Laboratory data

As measured, MgAl2O4 (298 K) is found to have a standard entropy of 80.6 J/(mol K).
As measured, Ca2B2O5 (α, 298 K) is found to have a standard entropy of 145.2 J/(mol K).
As measured, Ca4Si3O10(H2O)1.5 (298 K) is found to have a standard entropy of 330.3 J/(mol K).
Na2S (cubic, 298 K) was studied experimentally, and its standard entropy equals 96.2 J/(mol K).
As measured, Sb (rhombohedral, uncertain, 298 K) is found to have a standard entropy of 45.7 J/(mol K).
As measured, CuSO4 (298 K) is found to have a standard entropy of 108.78 J/(mol K).
CoCO3 (298 K) was studied experimentally, and its standard entropy equals 89 J/(mol K).
P (α white, 298 K) was studied experimentally, and its standard entropy equals 41.09 J/(mol K).